Experimental results

BaTiO3 (tetragonal, constant stress, poled multidomain, 90° domain size 15 um, along [111], 298 K) | measured | static permittivity 2853
GdTiTaO6 (ceramic, aeschynite, at microwave frequency) | measured | static permittivity 37.9
ZnO (film, clamped (constant strain), along c) | measured | static permittivity 8.8
PbMg0.25Mn0.25Ta0.5O3 (ceramic, perovskite, 293 K) | measured | static permittivity 600
BaTiO3 (typical at microwave frequencies) | measured | static permittivity 1200
CaCO3 (aragonite, static (infinite wavelength), along a) | measured | static permittivity 9.14
Na0.99Ca0.01Al1.01Si2.99O8 (plagioclase, above 1 MHz) | measured | static permittivity 5.45
Pb(Sc0.275Ta0.275Ti0.45)O3 (perovskite, 33 component, constant stress, morphotropic phase boundary composition) | measured | static permittivity 2200
AlN (film, at 1 MHz, polycrystalline laser CVD film) | measured | static permittivity 8
Ba3MgTa2O9 (ceramic, complex perovskite, at microwave frequency, sol-gel powder route) | measured | static permittivity 24.3
K0.47Na0.53NbO3 (at 1 kHz, free (constant stress), poled along [001]C, along [001], 298 K) | measured | static permittivity 540
BiFeO3 (below 190 K) | measured | static permittivity 65